[measured] Dy (helical antiferromagnet to ferromagnet): Curie temperature = 85 K